Laboratory data

- LiTaO3 (at 4000 nm, along c): refractive index (experimental) 2
- Cs2S2O6 (at 589 nm, in the basal plane): refractive index (experimental) 1.5